Values from experiment

BN (film, hexagonal, 2 layers, suspended, exfoliated, in the basal plane, 300 K) by measurement -> thermal conductivity 646 W/(m K)